SnTaS2 (relative to BaSnO3, for Sn, 300 K) | measured | isomer shift 3.1 mm/s